The forbidden gap in SrY2S4 amounts to 3.1 eV. For Y2C3, the forbidden gap is zero. YCoC has a forbidden gap of 0 eV. It is a metal. Pd2YSn has a forbidden gap of 0 eV. It is a metal. YGe is a metal, with no forbidden gap. What is the forbidden gap of Y2Rh3Sn5? It has none, as it is a metal.